Measured properties

- PbO (298 K): formation enthalpy (lab-measured) -217.86 kJ/mol